Laboratory data

When ThCl4 (298 K) is measured, the formation enthalpy is -1190 kJ/mol.

When P (red, V, 298 K) is measured, the formation enthalpy is -17 kJ/mol.

Researchers measured MgSeO4(H2O)6 (powder, 298.15 K) and found that its formation enthalpy is -2780 kJ/mol.

Researchers measured K4Fe(CN)6(H2O)3 (298 K) and found that its formation enthalpy is -1470 kJ/mol.

When RbF (298 K) is measured, the formation enthalpy is -553 kJ/mol.

Researchers measured CaCd3 and found that its formation enthalpy is -126 kJ/mol.

Researchers measured ScS (298 K) and found that its formation enthalpy is -413 kJ/mol.

Researchers measured BaO2 and found that its formation enthalpy is -628 kJ/mol.

When Ca3Al2O6 (cubic, 298 K) is measured, the formation enthalpy is -3590 kJ/mol.

When MnSiO3 (rhodonite, 298.15 K) is measured, the formation enthalpy is -1320 kJ/mol.

When FeS2 (pyrite, 298 K) is measured, the formation enthalpy is -172 kJ/mol.

When LaBr3 (hexagonal, 298 K) is measured, the formation enthalpy is -845 kJ/mol.

When Hg2SO4 (298 K) is measured, the formation enthalpy is -744 kJ/mol.

When SiC (beta cubic, 298 K) is measured, the formation enthalpy is -73 kJ/mol.

Researchers measured BF3NH3 (298 K) and found that its formation enthalpy is -1350 kJ/mol.

Researchers measured Ce2(SO4)3 (monoclinic, 298 K) and found that its formation enthalpy is -3950 kJ/mol.